Measured properties

Q: What density has been measured for KI (Fm-3m, B1)?
A: 3.126 g/cm³.

Q: What density has been measured for FeCr2O4 (chromite, average for mineral)?
A: 4.6 g/cm³.

Q: What density has been measured for ThWB4 (Cmmm, X-ray density)?
A: 11.25 g/cm³.

Q: What density has been measured for CaCO3 (Pnma, aragonite, typical average for mineral)?
A: 2.93 g/cm³.

Q: What density has been measured for La3InS6 (P21212, La3InS6 type, directly measured density)?
A: 5.2 g/cm³.

Task: give the experimental result for Sm2S3 (γ).
Answer: density 5.83 g/cm³

Task: give the experimental result for RbBr (160 K).
Answer: density 3.398 g/cm³

Task: give the experimental result for NiS2 (Pa-3, vaesite, pyrite type, X-ray density from cell).
Answer: density 4.45 g/cm³